{"formula": "SiO2 (coesite, 298 K)", "source": "lab-measured", "elastic constant C35 [GPa]": -39.3}
{"formula": "NaAlSi3O8 (low albite, x2 parallel to b, x1 perpendicular to b and c)", "source": "lab-measured", "elastic constant C35 [GPa]": 7.1}
{"formula": "KAl3Si3O10(OH)2 (muscovite, 298 K)", "source": "lab-measured", "elastic constant C35 [GPa]": 1.2}